C (Fd-3m, diamond) | measured | linear thermal expansion coefficient 1.06 10⁻⁶/K
TiSi2 (film, C54, derived from film stress slope on Si using assumed elastic constants, 298 to 1073 K) | measured | linear thermal expansion coefficient 13.4 10⁻⁶/K
SiO2 (P42/mnm, stishovite, along a, 300 K) | measured | linear thermal expansion coefficient 7.8 10⁻⁶/K
Th (mean from 20 °C, 293 to 673 K) | measured | linear thermal expansion coefficient 11.6 10⁻⁶/K
Pr (P63/mmc, polycrystal, double c.p.h., 800 K) | measured | linear thermal expansion coefficient 7.3 10⁻⁶/K
V2AlC (along a) | measured | linear thermal expansion coefficient 9.3 10⁻⁶/K
NH4H2PO4 (tetragonal, in the basal plane, 298 K) | measured | linear thermal expansion coefficient 34 10⁻⁶/K
BeO (ceramic, 99.5% BeO, 298 to 423 K) | measured | linear thermal expansion coefficient 4.4 10⁻⁶/K